PtS2
Forbidden gap: 0.95 eV

SrPt3P
Forbidden gap: 0 eV